Experimental results

| formula | resistivity [μΩ cm], measured |
|---|---|
| Pt0.442Rh0.558 (polycrystal, annealed, composition converted from wt%, 293 K) | 17.5 |
| Sc (zone refined bar, 295 K) | 61 |